Measured properties

Researchers measured Be (P63/mmc, α, hcp) and found that its elastic constant C11 is 308 GPa.

Researchers measured GaSb (F-43m, zincblende, 298 K) and found that its elastic constant C11 is 88.49 GPa.

When C (cubic, 298 K) is measured, the elastic constant C11 is 1076.4 GPa.

Researchers measured PbTe (Fm-3m, rock salt, 300 K) and found that its elastic constant C11 is 104 GPa.

Researchers measured CdSe (hexagonal, constant electric field) and found that its elastic constant C11 is 74.1 GPa.

Researchers measured V (cubic, 150 K) and found that its elastic constant C11 is 230.42 GPa.

Researchers measured NaCl and found that its elastic constant C11 is 48.5 GPa.

When Fe2SiO4 (300 K) is measured, the elastic constant C11 is 266.9 GPa.

When Si (diamond) is measured, the elastic constant C11 is 167 GPa.

When LiTaO3 (trigonal, 293 K) is measured, the elastic constant C11 is 237.8 GPa.

Researchers measured Au (Fm-3m, fcc, 300 K) and found that its elastic constant C11 is 192.3 GPa.

Researchers measured Cu (300 K) and found that its elastic constant C11 is 164.48 GPa.

When CaO (Fm-3m, lime, 298 K) is measured, the elastic constant C11 is 220.5 GPa.

When TlBr (240 K) is measured, the elastic constant C11 is 38.89 GPa.

Researchers measured Cr (293 K) and found that its elastic constant C11 is 350 GPa.

Researchers measured Mg0.75Fe0.36Al1.90O4 (Fd-3m, pleonaste, spinel, 298 K) and found that its elastic constant C11 is 269.5 GPa.